Experiments find that TeI (β, thermal gap from conductivity, electrical conductivity vs temperature) has a band gap of 0.78 eV.
Experiment gives Ag2Ba6MnSn4S16 (cubic) a band gap of 2.76 eV.
Experiment gives AlN (P63mc, wurtzite, direct, 300 K) a band gap of 6.03 eV.
Experiment gives Be0.44Zn0.56O (wurtzite) a band gap of 4.63 eV.
Experiment gives Nb2O5 a band gap of 3.41 eV.
Experiments find that CsSb (P212121) has a band gap of 0.6 eV.
Experiments find that Ga0.5In0.5P (film, direct, ordered epilayer (sample B), PL peak, photoluminescence, 298 K) has a band gap of 1.81 eV.
Experiment gives CdTe (film, polycrystalline film, 298 K) a band gap of 1.5 eV.
Experiment gives PbTe (0 K) a band gap of 0.19 eV.
Experiments find that GaAs0.85Sb0.15 (polycrystal, optical, 300 K) has a band gap of 1.13 eV.
Experiment gives PbSb2S4 (zinkenite, orthorhombic, photoconductivity spectra, 77 K) a band gap of 1.38 eV.
Experiment gives InAs (F-43m, zinc-blende, Varshni fit extrapolated to 0 K, 0 K) a band gap of 0.42 eV.
Experiment gives AsI3 (R-3, indirect, optical absorption, 293 K) a band gap of 2.08 eV.
Experiment gives NaCl (Fm-3m, NaCl structure, approximate value) a band gap of 8.5 eV.
Experiment gives Fe2O3 (α, n-type) a band gap of 2.2 eV.
Experiments find that SiC (4H) has a band gap of 3.21 eV.